Laboratory data

Experiments find that PrAlO3 (ceramic, rhombohedral perovskite, microwave (X-band), sintered up to 97% dense, 298 K) has a static permittivity of 19.08.
Experiments find that Pb0.5Ca0.5Co0.3333Nb0.6667O3 (ceramic, at 3.7 GHz) has a static permittivity of 75.
Experiments find that Li0.85Fe1.45Ti0.7O4 (ceramic, spinel, low-loss sample) has a static permittivity of 10.
Experiments find that Ca0.65Sm0.35Ti0.65Ga0.35O3 (ceramic, microwave frequency) has a static permittivity of 45.